Task: give the experimental result for PbZr0.95Ti0.05O3 (ceramic, 97% dense, static field).
Answer: breakdown field 0.075 MV/cm

Q: What breakdown field has been measured for Al2O3 (ceramic, 99.5% purity)?
A: 0.17 MV/cm.

Task: give the experimental result for Al2O3 (ceramic, α, Lucalox, translucent, small MgO addition).
Answer: breakdown field 0.64 MV/cm

Task: give the experimental result for GaAs (approximate, 298 K).
Answer: breakdown field 0.35 MV/cm

Q: What breakdown field has been measured for SiO2 (amorphous, film, thermally grown oxide, maximum dielectric strength)?
A: 10 MV/cm.

Task: give the experimental result for SiO2 (amorphous, film, LPCVD from TEOS + O2 at 700 C).
Answer: breakdown field 10 MV/cm

Task: give the experimental result for Al2O3 (sapphire).
Answer: breakdown field 4 MV/cm

Q: What breakdown field has been measured for Mg2Al4Si5O18 (ceramic, cordierite)?
A: 0.079 MV/cm.